In the laboratory, CdSO4(H2O) (given as specific gravity) shows a density of 3.8 g/cm³.
In the laboratory, YbOBr shows a density of 7.5 g/cm³.
According to lab measurements, Co3S4 (linnaeite) has a density of 4.9 g/cm³.
In the laboratory, CdO (amorphous, amorphous powder) shows a density of 7 g/cm³.
In the laboratory, Ca4Al2SO10(H2O)12 (trigonal-hexagonal, 298 K) shows a density of 1.9 g/cm³.
In the laboratory, BCN (powder, hexagonal, X-ray density, sample 1 of 3) shows a density of 2.3 g/cm³.
In the laboratory, TlPbI3 (perovskite-like) shows a density of 6.6 g/cm³.
In the laboratory, CaAl3(PO4)(SO4)(OH)6 (woodhouseite, rhombohedral) shows a density of 3 g/cm³.
According to lab measurements, WNbMoTa (bcc, as-cast, near-equiatomic) has a density of 14 g/cm³.
According to lab measurements, MnWO4 (P2/c, huebnerite) has a density of 7.1 g/cm³.
In the laboratory, In4(P2S6)3 (monoclinic, low-temperature, calculated from X-ray cell) shows a density of 3.3 g/cm³.
According to lab measurements, Fe (293 K) has a density of 7.9 g/cm³.
According to lab measurements, AmBr3 (orthorhombic, 298 K) has a density of 6.8 g/cm³.
According to lab measurements, PbMoO4 has a density of 6.7 g/cm³.
According to lab measurements, CuPb6Te4O18(OH)2 (housleyite, monoclinic, calculated from X-ray cell) has a density of 7.8 g/cm³.
In the laboratory, Li10GeP2S12 (tetragonal, calculated from X-ray cell, 100 K) shows a density of 2.1 g/cm³.
According to lab measurements, Zn12(UO2)Ca(CO3)3(OH)22(H2O)4 (znucalite, calculated from unit cell) has a density of 3.1 g/cm³.
In the laboratory, Cu2HgGeS4 (I-42m, stannite, 300 K) shows a density of 5.5 g/cm³.
In the laboratory, BN (cubic, theoretical (fully dense)) shows a density of 3.5 g/cm³.
According to lab measurements, Zr (P63/mmc, hcp) has a density of 6.5 g/cm³.
In the laboratory, Na2Al2Si3O10(H2O)2 (Fdd2, natrolite, 298 K) shows a density of 2.2 g/cm³.
In the laboratory, KAlSi3O8 (microcline and orthoclase) shows a density of 2.6 g/cm³.
In the laboratory, KInSnSe4 (β, monoclinic, calculated from X-ray cell) shows a density of 4.4 g/cm³.
According to lab measurements, ScPO4(H2O)2 (P21/c, kolbeckite, calculated from X-ray cell) has a density of 2.3 g/cm³.